Values from experiment

Ge (conductivity average) was studied experimentally, and its electron mass equals 0.12 m_e.

HgTe (5.8e+18 carriers per cm³, at Fermi level, degenerate n-type, 300 K) was studied experimentally, and its electron mass equals 0.062 m_e.